Reported measurements

composition & method & saturation magnetisation [T] \\
\hline
Fe (bcc, 298 K) & experiment & 2.1 \\
BaNi2Fe16O27 (P63/mmc, polycrystal, W, crystal-oriented sample, 293 K) & experiment & 0.41 \\
Ni (cast, extrapolated to infinite field) & experiment & 0.65 \\
Fe0.9235Si0.0765 & experiment & 1.9 \\
BaNi2Fe16O27 (P63/mmc, W-type hexaferrite) & experiment & 0.41 \\
Fe2O3 (γ, intrinsic value) & experiment & 0.47 \\
Fe (technical soft iron, 293 K) & experiment & 2.1 \\
Er2Eu1Ga0.7Fe4.3O12 (Ia-3d, film, garnet, LPE epitaxial film on (111) Gd3Ga5O12) & experiment & 0.029 \\
SmCo2.5Ni2.5 (4.2 K) & experiment & 0.66 \\
Cu0.6Zn0.4Fe2O4 (film, spinel, as-sputtered on glass, 15 mTorr Ar, nanocrystalline, along in-plane, 298 K) & experiment & 0.37 \\
Fe73.7Si16.6Al9.7 & experiment & 1.1 \\
BaFe12O19 (film, M-type hexaferrite, 200 nm MBE film on MgO-buffered 6H-SiC) & experiment & 0.41 \\
Eu1Er2Ga0.7Fe4.3O12 (Ia-3d, film, garnet, LPE epitaxial film on {111} Gd3Ga5O12) & experiment & 0.012 \\
Dy (extrapolated to 0 K, 0 K) & experiment & 3.7 \\
Co (P63/mmc, hcp) & experiment & 1.8 \\
NiFe1.69Al0.31O4 (polycrystal, 298 K) & experiment & 0.14 \\